Values from experiment

## CuBr (298 K)
Experimental results
formation enthalpy: -25.3 kcal/mol

## Al2Si2O5(OH)4 (halloysite, 298 K)
Experimental results
formation enthalpy: -960.2 kcal/mol

## UO2Cl2 (298 K)
Experimental results
formation enthalpy: -302.9 kcal/mol

## Fe3P (298 K)
Experimental results
formation enthalpy: -39 kcal/mol

## NiBr2(H2O)3 (298 K)
Experimental results
formation enthalpy: -274 kcal/mol

## ThO2 (Fm-3m, fluorite, 298 K)
Experimental results
formation enthalpy: -293 kcal/mol

## Ca3Al2O6 (298 K)
Experimental results
formation enthalpy: -861 kcal/mol

## CdTe
Experimental results
formation enthalpy: -24.1 kcal/mol

## KReO4
Experimental results
formation enthalpy: -263 kcal/mol

## AuSn2 (298.15 K)
Experimental results
formation enthalpy: -10.14 kcal/mol

## CaSn3 (298 K)
Experimental results
formation enthalpy: -43 kcal/mol

## K2SO4 (II, 298 K)
Experimental results
formation enthalpy: -342.66 kcal/mol

## H3PO4(H2O)0.5 (298 K)
Experimental results
formation enthalpy: -342.9 kcal/mol

## NaHSe (298 K)
Experimental results
formation enthalpy: -27.8 kcal/mol

## CrCl2 (298 K)
Experimental results
formation enthalpy: -94.5 kcal/mol

## Ca(BrO3)2
Experimental results
formation enthalpy: -171.8 kcal/mol

## KNH2 (298 K)
Experimental results
formation enthalpy: -28.25 kcal/mol

## Tl2O
Experimental results
formation enthalpy: -42.1 kcal/mol

## YH2 (298.15 K)
Experimental results
formation enthalpy: -54 kcal/mol

## NH4CNS
Experimental results
formation enthalpy: -20.7 kcal/mol

## YbCl2 (298 K)
Experimental results
formation enthalpy: -191.1 kcal/mol

## BeO (P63mc, wurtzite (bromellite))
Experimental results
formation enthalpy: -142 kcal/mol

## Ca3(PO4)2 (298 K)
Experimental results
formation enthalpy: -986.2 kcal/mol

## UO3 (298 K)
Experimental results
formation enthalpy: -294 kcal/mol

## GeO (amorphous)
Experimental results
formation enthalpy: -60.8 kcal/mol

## CuCl2 (298 K)
Experimental results
formation enthalpy: -53 kcal/mol

## HoAs (Fm-3m, NaCl structure)
Experimental results
formation enthalpy: -72.3 kcal/mol

## NiCl2 (292 K)
Experimental results
formation enthalpy: -74.53 kcal/mol

## FeOOH (goethite, 298 K)
Experimental results
formation enthalpy: -133.85 kcal/mol

## La2Se3 (298 K)
Experimental results
formation enthalpy: -223 kcal/mol

## RuS2 (Pa-3, laurite)
Experimental results
formation enthalpy: -47.7 kcal/mol

## PH4Br (relative to white phosphorus)
Experimental results
formation enthalpy: -29.5 kcal/mol